Laboratory data

According to lab measurements, C has a density of 2266 kg/m³.
In the laboratory, MgO (Fm-3m, periclase, X-ray density) shows a density of 3581 kg/m³.